Measured properties

When ZrO2 (monoclinic) is measured, the unit cell is a = 5.15 Å, b = 5.21 Å, c = 5.31 Å.
Researchers measured LiHo9(SiO4)6O2 (P63/m, powder, apatite) and found that its unit cell is a = 9.34 Å, c = 6.74 Å.
When Sr6Co4.9Ni0.1O14.36 (R-3) is measured, the unit cell is a = 9.44 Å, c = 12.48 Å.
Researchers measured ZnAl2(AsO4)(OH)5 (gerdtremmelite) and found that its unit cell is a = 5.17 Å, b = 13.04 Å, c = 4.93 Å.
When TiBr4 (Pa-3, cubic) is measured, the unit cell is a = 11.3 Å.
Researchers measured Np2S3 (orthorhombic) and found that its unit cell is a = 10.3 Å, b = 10.6 Å.
Researchers measured UO2(OH)2 (β, 553 K) and found that its unit cell is a = 5.54 Å, c = 9.95 Å.
When GeP5 (R3m, rhombohedral) is measured, the unit cell is a = 3.47 Å, c = 10.04 Å.
Researchers measured CeP3O9(H2O)3 (P-6) and found that its unit cell is a = 6.77 Å, c = 6.08 Å.
When Ga4Sb2S3Se4 (monoclinic) is measured, the unit cell is a = 13.3 Å, b = 4.04 Å, c = 16.3 Å.
Researchers measured EuS (Fm-3m, NaCl type) and found that its unit cell is a = 5.96 Å.
Researchers measured Ag2MnGeTe4 (cubic) and found that its unit cell is a = 5.88 Å.
When CoReO4 (rutile derivative) is measured, the unit cell is a = 6.51 Å, b = 6.74 Å, c = 2.89 Å.
When Fe3C (cementite, electrolytically extracted from 1.44 wt% C steel, 293 K) is measured, the unit cell is a = 4.53 Å, b = 5.09 Å, c = 6.74 Å.
Researchers measured HfNi (CrB type, 298 K) and found that its unit cell is a = 3.22 Å, b = 9.79 Å, c = 4.12 Å.
Researchers measured NaAlSi3O8 (albite) and found that its unit cell is a = 8.1 Å, b = 12.8 Å, c = 7.2 Å.
Researchers measured Dy2Si2O7 (powder, type B (triclinic)) and found that its unit cell is a = 6.64 Å, b = 6.69 Å, c = 12.15 Å.
Researchers measured UBe13 (as cast) and found that its unit cell is a = 10.25 Å.
When LiNb3O8 (P21/c setting) is measured, the unit cell is a = 7.46 Å, b = 5.03 Å, c = 15.27 Å.
Researchers measured Na2Mo6Te6 (P63/m) and found that its unit cell is c = 4.61 Å.
Researchers measured Al (pure aluminum) and found that its unit cell is a = 4.05 Å.
Researchers measured Hf46Rh54 (tetragonally distorted CsCl type) and found that its unit cell is a = 3.27 Å, c = 3.15 Å.
When SrIrO3 (monoclinic) is measured, the unit cell is a = 5.6 Å, b = 9.62 Å, c = 14.17 Å.
When BaMn2Fe16O27 (P63/mmc, W-type) is measured, the unit cell is c = 32.94 Å.
When CoSc2 (I4/mcm, CuAl2 type) is measured, the unit cell is a = 6.38 Å, c = 5.62 Å.
When NaMg3Al6B3Si6O27(OH)4 (dravite, tourmaline type) is measured, the unit cell is a = 15.94 Å, c = 7.22 Å.
When Be (P63/mmc, hcp) is measured, the unit cell is a = 2.28 Å, c = 3.61 Å.
Researchers measured Mg1.4Fe1.2Sn0.4O4 (Fd-3m, spinel, quenched from 900 C) and found that its unit cell is a = 8.48 Å.
When CuNd3SiS7 (hexagonal) is measured, the unit cell is c = 5.7 Å.
When Na3P (hexagonal) is measured, the unit cell is a = 4.99 Å, c = 8.81 Å.
Researchers measured BaAl2Si2O8 (α-hexacelsian, orthorhombic cell) and found that its unit cell is a = 5.3 Å, b = 9.2 Å, c = 15.6 Å.
Researchers measured MgSbCu (F-43m, MgAgAs type (half-Heusler)) and found that its unit cell is a = 6.17 Å.